compound	Curie-Weiss temperature (measured) [K]
TmBa2Cu3O7 (ceramic, normal state, 315 mT, oxygen content given only as O(9-y))	-12
GdBa2Cu3O7 (orthorhombic YBa2Cu3O7 type, as prepared, oxygen content 7-y)	-2
PrVO3 (distorted perovskite, annealed sample)	-85
NiGa2S4 (approximate, printed as magnitude for antiferromagnet)	-80
V2NbO5F (rutile-type)	-17
Li0.27Ni0.73O (Curie-Weiss fit over 110-300 K)	64
Fe0.009Au0.991 (approximate, spin-glass alloy)	-2
CrCl2	-116
Ho2(SO4)3 (293 to 673 K)	-8.1
Tm (P63/mmc, hcp, polycrystal or average)	2.3
NdS1.37 (1e+21 carriers per cm³)	36
DyP	6
Ho (polycrystal or average)	83
GdCu2 (Imma)	11
UCo2Ge2 (I4/mmm, LT, ThCr2Si2 type)	-262
CuClLa(Nb0.6Ta0.4)2O7 (P4/mmm)	-3.8